Experimental results

composition	hole mass (experimental) [m_e]
CuI (F-43m, zincblende, approximate, heavy holes)	2
Bi2Te3 (density-of-states, 77 K)	0.51
Ge (average over warped band, heavy holes)	0.3
Sb2Te2.99Se0.01 (8.5e+19 carriers per cm³, density-of-states, first valence band extremum (md1), p-type, 100 K)	0.6
GaSb (perpendicular component, heavy holes)	0.36
Ge (diamond structure, heavy holes)	0.33
PbS (Fm-3m, cubic, longitudinal)	0.105
HgTe (F-43m, zincblende, 300 K)	0.4